Laboratory data

compound & method & melting point [°C] \\
\hline
PuBr3 (orthorhombic) & experiment & 681 \\
Ca4GdO(BO3)3 & experiment & 1480 \\
TeCl4 & experiment & 223.5 \\
Mg2V6O17 & experiment & 640 \\
SiO2 (silica crucible material) & experiment & 1700 \\
Sb2Te3 (hexagonal) & experiment & 621.5 \\
Ca(PO3)2 & experiment & 968 \\
Ni31Si12 & experiment & 1242 \\